{"formula": "Pb (conductivity)", "source": "lab-measured", "resistivity [μΩ cm]": 21.6}
{"formula": "Tl (hexagonal, along c, 298 K)", "source": "lab-measured", "resistivity [μΩ cm]": 17.9}